Q: What elastic constant C11 has been measured for Nb (773 K)?
A: 231 GPa.

Q: What elastic constant C11 has been measured for RbCl (Fm-3m, rock salt)?
A: 36 GPa.

Q: What elastic constant C11 has been measured for Kr (Fm-3m, fcc, zero sound, 114 K)?
A: 2.9 GPa.

Q: What elastic constant C11 has been measured for RbI (Fm-3m, rock-salt)?
A: 25 GPa.

Task: give the experimental result for Ba (Im-3m, W type (bcc)).
Answer: elastic constant C11 13 GPa

Task: give the experimental result for GaSb (300 K).
Answer: elastic constant C11 88 GPa

Q: What elastic constant C11 has been measured for PbTiO3 (tetragonal)?
A: 237 GPa.

Q: What elastic constant C11 has been measured for Cu0.892Al0.108 (α, adiabatic, 298 K)?
A: 162 GPa.

Task: give the experimental result for Al2SiO5 (andalusite).
Answer: elastic constant C11 233 GPa

Q: What elastic constant C11 has been measured for ZnO (hexagonal, class 6mm)?
A: 210 GPa.

Task: give the experimental result for KAlSi3O8 (microcline, treated as monoclinic, 298 K).
Answer: elastic constant C11 67 GPa

Task: give the experimental result for MgO (periclase, 298 K).
Answer: elastic constant C11 294 GPa

Q: What elastic constant C11 has been measured for Li2SO4(H2O) (monoclinic, 298 K)?
A: 52 GPa.

Task: give the experimental result for Ge (300 K).
Answer: elastic constant C11 129 GPa

Task: give the experimental result for NaCl (Fm-3m, halite, 1050 K).
Answer: elastic constant C11 23 GPa

Q: What elastic constant C11 has been measured for KCl?
A: 41 GPa.